Experiments find that CdTe has a temperature slope of the gap of -0.4 meV/K. Experiment gives CdS (direct) a temperature slope of the gap of -0.41 meV/K.